Values from experiment

Q: What bond length has been measured for Ta (bcc, for Ta-Ta)?
A: 2.9 Å.